- ZnO (film, Al-doped, sputtered from ZnO + 1 wt% Al2O3 target, 0.1% F2 in gas, Tauc plot): optical gap (experimental) 3.62 eV
- Si (amorphous, film, hydrogenated a-Si:H, glow discharge at 250 C, 1981 film, Tauc plot): optical gap (experimental) 1.63 eV
- Ge0.07GaN (film, 5.5e+19 carriers per cm³, wurtzite, direct, n-type, nominal composition, sputtered at 150 W, polycrystalline, UV-Vis Tauc plot): optical gap (experimental) 2.96 eV
- GaAs (amorphous, film, sputtered, near-stoichiometric, approximate, optical absorption): optical gap (experimental) 0.94 eV
- Ca2Al2SiO7 (powder, tetragonal, host absorption edge, undoped, diffuse reflectance): optical gap (experimental) 5.74 eV
- C0.5H0.5 (amorphous, film, polymerlike a-C:H, soft polymerlike a-C:H, 50 at.% H): optical gap (experimental) 3.0 eV
- Rb3Sb (cubic, 300 K): optical gap (experimental) 1.0 eV
- In2O3 (film, direct allowed, 74.3 nm thick, O2 pressure 9E-5 mbar, annealed at 400 C, Tauc plot): optical gap (experimental) 3.62 eV
- ZnO (film, Al-doped, magnetron sputtered at high oxygen partial pressure, optical transmission): optical gap (experimental) 3.3 eV
- SnSe: optical gap (experimental) 0.9 eV
- ZnO (film, 2% Al doped, transmittance fit): optical gap (experimental) 3.28 eV
- SnO2 (1e+18 carriers per cm³, direct, n-type): optical gap (experimental) 3.95 eV
- CdTe (film, CdCl2 plus Ga treated, electrodeposited n-CdTe/p-CdTe on CdS/FTO/glass, optical absorption): optical gap (experimental) 1.47 eV
- V2O5 (fundamental absorption edge, E parallel to c, polarized optical absorption, along c): optical gap (experimental) 2.17 eV
- SiO2 (amorphous): optical gap (experimental) 8.25 eV
- Ga2O3 (C2/m, (010) face, β, UV transmission): optical gap (experimental) 4.55 eV
- CeOs4Sb12 (filled skutterudite, optical): optical gap (experimental) 0.03 eV
- TiO2 (P42/mnm, powder, rutile, absorption onset at about 415 nm, diffuse reflectance UV-vis-NIR): optical gap (experimental) 3.0 eV
- As2Se3 (amorphous, film, 250 nm film, deposited with 50 Hz vibration, Tauc-Lorentz fit, spectroscopic ellipsometry): optical gap (experimental) 1.78 eV
- CdGeAs2 (I-42d, chalcopyrite, direct, absorption, 300 K): optical gap (experimental) 0.53 eV
- Ag8SnSe6 (β', absorption edge, 295 K): optical gap (experimental) 0.83 eV
- FeSi2 (β, indirect edge, includes added phonon energy, optical absorption, 298 K): optical gap (experimental) 0.78 eV
- CsB3O5 (absorption edge): optical gap (experimental) 7.42 eV
- ZnO (film, Eu-doped, annealed at 400 C, on quartz, direct, optical absorption, 298 K): optical gap (experimental) 3.24 eV